## NaPrTiO4 (P4/nmm)
Experimental results
unit cell: a = 3.769 Å, c = 12.94 Å

## MnCl2(H2O)2 (monoclinic, CoCl2·2H2O type, 298 K)
Experimental results
unit cell: a = 7.403 Å, b = 8.77 Å, c = 3.701 Å

## K2TcI6 (body-centred orthorhombic)
Experimental results
unit cell: a = 11.22 Å, b = 8 Å, c = 7.84 Å

## Hg2.858TaF6 (monoclinic, pseudo-tetragonal I41/amd cell, ordered Hg chains, 150 K)
Experimental results
unit cell: a = 7.634 Å, c = 12.61 Å

## (UO2)3O(OH)3(H2O)6(NO3)(H2O)4
Experimental results
unit cell: a = 8.026 Å, b = 11.276 Å, c = 12.346 Å

## MnFe2O4 (Fd-3m, spinel, 298 K)
Experimental results
unit cell: a = 8.515 Å

## Ba8Ga0.8Ta5.92O24 (P63cm, 8H perovskite)
Experimental results
unit cell: a = 10.084 Å, c = 18.995 Å

## Eu3Ti2O7 (Sr3Ti2O7 type)
Experimental results
unit cell: a = 3.899 Å, c = 20.28 Å